Measurements on ThTe (Pm-3m, CsCl type) yield a unit cell of a = 3.832 Å.

Measurements on Tl3Co(NO2)6 (J2_1 or related) yield a unit cell of a = 10.72 Å.

By experiment, one obtains for Ti1.2Mn1.8 (P63/mmc) a unit cell of a = 4.862 Å, c = 7.969 Å.

By experiment, one obtains for VAl10 (cubic) a unit cell of a = 14.492 Å.

Measurements on Br2 (orthorhombic, 123 K) yield a unit cell of a = 6.67 Å, b = 4.48 Å, c = 8.72 Å.

Measurements on Ba10(PO4)6(OH)2 (P63/m, apatite) yield a unit cell of a = 10.177 Å, c = 7.731 Å.

By experiment, one obtains for Cr a unit cell of a = 2.89 Å.

By experiment, one obtains for Nd2O3 (hexagonal) a unit cell of a = 3.848 Å, c = 6.002 Å.

Measurements on SnTe (SnS type, 110 K) yield a unit cell of a = 12.1 Å, b = 4.36 Å, c = 4.57 Å.

Measurements on LiFeSO4F (triclinic) yield a unit cell of a = 5.175 Å, b = 5.492 Å, c = 7.221 Å.

Measurements on NiTi (Pm-3m, B2, 298 K) yield a unit cell of a = 3.015 Å.

Measurements on PrOBr yield a unit cell of a = 4.071 Å, c = 7.487 Å.

Measurements on CoSbS (marcasite type, ordered, mineral costibite, 298 K) yield a unit cell of a = 4.873 Å.

By experiment, one obtains for DyH2 (Fm-3m, fluorite type) a unit cell of a = 5.201 Å.

Measurements on ZrC (Fm-3m, NaCl type) yield a unit cell of a = 4.687 Å.

By experiment, one obtains for Ag2HgSnS4 (orthorhombic) a unit cell of b = 7.026 Å.